Experimental results

According to lab measurements, Ni0.9443Zn0.0557 has a Curie temperature of 530 K.
In the laboratory, Pr0.7Sr0.3MnO3 shows a Curie temperature of 268.7 K.
According to lab measurements, Ho0.2Gd0.8Al2 (in 19 kOe field) has a Curie temperature of 145 K.
In the laboratory, Tb (ferro- or ferrimagnetic to antiferromagnetic transition on heating) shows a Curie temperature of 220 K.